Take the band gap of lanthanum(III) phosphate (LaPO₄) to be approximately 8.7 eV.

With a band gap of 4.0 eV, baria (BaO) is a wide-gap material.

Copper(II) tantalate is a semiconductor whose band gap is approximately 2.4 eV.

The band gap of CsNdTa₂O₇ is 4.4 eV.